Measured properties

Q: What Curie temperature has been measured for Nd0.5Ca0.25Sr0.25MnO3 (perovskite, approximate, from magnetization)?
A: 150 K.

Task: give the experimental result for La0.7Sr0.3MnO3 (film, 280 A film, compressively strained on (100) LaAlO3).
Answer: Curie temperature 334 K

Task: give the experimental result for La0.81Sr0.19Mn0.9Ga0.1O3 (ceramic, rhombohedral, as-sintered, oxygen excess (O3+γ)).
Answer: Curie temperature 192 K

Q: What Curie temperature has been measured for Cr2Ge2Te6 (film, bilayer)?
A: 30 K.

Task: give the experimental result for NdFe11TiN.
Answer: Curie temperature 743 K

Q: What Curie temperature has been measured for La0.8Sr0.2MnO3 (approximate)?
A: 300 K.

Q: What Curie temperature has been measured for Co(ReO4)2?
A: 4.7 K.

Q: What Curie temperature has been measured for EuS?
A: 16.52 K.

Q: What Curie temperature has been measured for Dy0.5Ho0.5Al2?
A: 46 K.

Q: What Curie temperature has been measured for PrOs2 (approximate)?
A: 28 K.

Q: What Curie temperature has been measured for Eu0.83Fe4Sb12 (Im-3, polycrystal, filled skutterudite)?
A: 84 K.

Q: What Curie temperature has been measured for MnPt3 (Pm-3m, Cu3Au type, ordered state)?
A: 370 K.